According to lab measurements, EuScO3 (relative to 151Sm(SmF3), for Eu, 297.6 K) has an isomer shift of 0.76 mm/s.
According to lab measurements, YbCl3(H2O)6 (171Yb 66.7 keV, against 171Tm in Er-Al alloy source at 4.2 K, for Yb, 4.2 K) has an isomer shift of -0.03 mm/s.
In the laboratory, Mg5.5Al2.48Fe3.96(Si5.33Al2.66)O20(OH)16 (powder, chlorite (ripidolite), relative to alpha-Fe; Fe3+ doublet, 10.1% area, for Fe, 298 K) shows an isomer shift of 0.425 mm/s.
According to lab measurements, Fe2(PO4)O (Pnma, α, Fe(III) site, relative to α-iron, for Fe, 295 K) has an isomer shift of 0.464 mm/s.
According to lab measurements, Eu0.18WO3 (relative to Eu2O3, for Eu, 298 K) has an isomer shift of -0.85 mm/s.
In the laboratory, KAl3Si3O10(OH)2 (muscovite, relative to Fe metal; Fe2+ impurity, second doublet, typical value, for Fe, 298 K) shows an isomer shift of 1.12 mm/s.
According to lab measurements, Fe4(Fe(CN)6)3 (Turnbull's blue, high-spin Fe3+ site, relative to Fe metal, for Fe, 77 K) has an isomer shift of 0.49 mm/s.
In the laboratory, Fe4N (relative to iron metal, face-centre Fe_B site, for Fe, 298 K) shows an isomer shift of 0.28 mm/s.
In the laboratory, Rb2SbCl6 (Sb(III) site, relative to 121Sb in SnO2, for Sb, 80 K) shows an isomer shift of -19.2 mm/s.
According to lab measurements, SnO (orthorhombic, relative to alpha-Sn, for Sn) has an isomer shift of 0.6 mm/s.
According to lab measurements, Fe0.887Al0.113OOH (Pnma, powder, goethite, centre shift, relative to Rh; sample has ca. 2% hematite, for Fe, 80 K) has an isomer shift of 0.356 mm/s.
According to lab measurements, ZnFe2O4 (Fd-3m, ceramic, franklinite (spinel), relative to alpha-Fe; precipitates in sintered ZnO, 3% Fe, for Fe, 298 K) has an isomer shift of 0.4 mm/s.
In the laboratory, KGdRu(CN)6(H2O)3 (relative to 155Eu/154SmPd3 source at 12 K, for Gd, 12 K) shows an isomer shift of 0.6 mm/s.
According to lab measurements, FeNb0.8W0.2O4 (intermediate-valence Fe doublet, relative to Rh matrix, for Fe, 77 K) has an isomer shift of 1.05 mm/s.
In the laboratory, KFeF4 (relative to α-Fe at room temperature, for Fe, 296 K) shows an isomer shift of 0.455 mm/s.
According to lab measurements, Fe4(OH)8Cl (green rust one, GR1(Cl), relative to alpha-Fe; Fe(II) site D1; interlayer water omitted from formula, for Fe, 78 K) has an isomer shift of 1.27 mm/s.